In the laboratory, Mo (bcc, room temperature or 0-100 C mean) shows a thermal conductivity of 145 W/(m K).

In the laboratory, MnO2 (α, n-type, hydrothermally synthesized sample, 300 K) shows a thermal conductivity of 0.65 W/(m K).